Values from experiment

According to lab measurements, Hg0.2Pb0.8 (Fm-3m, fcc solid solution, X-ray density) has a density of 12 g/cm³.

According to lab measurements, MoO2 (tugarinovite) has a density of 6.5 g/cm³.

In the laboratory, Al(UO2)2(PO4)2(OH)(H2O)8 (threadgoldite, monoclinic) shows a density of 3.4 g/cm³.

According to lab measurements, CeSi2 has a density of 5.3 g/cm³.